Measured properties

Experiments find that YbCl3(H2O)6 (171Yb, at or below 20 K, slow paramagnetic relaxation, for Yb) has a hyperfine field of 2900 kOe.